Measured properties

| compound | heat capacity [J/(mol K)], lab-measured |
|---|---|
| Bi2S3 (Pnma, 298 K) | 122 |
| K2SnCl6 (292 to 323 K) | 228 |
| HgO (red orthorhombic, 298 K) | 44 |
| SbCl3 (306 K) | 105 |
| SiC (F-43m, β, CVD material, approximate value) | 28 |
| UO3 (α, 298.15 K) | 82 |
| NiAl2O4 (298 K) | 132 |
| CaMgSi2O6 (C2/c, diopside, 298 K) | 167 |
| C (P63/mmc, graphite, 298 K) | 8.6 |
| KNO3 (295.92 K) | 96 |
| C (Fd-3m, diamond, approximate, 298 K) | 6.2 |
| Si3N4 (ceramic, engine ceramic) | 94 |
| Al2O3 (mean over range, 273 to 373 K) | 78 |
| Th (α, 300 K) | 26 |
| BaCO3 (Pnma, witherite, 295.9 K) | 85 |
| CuSO4(H2O) (298 K) | 131 |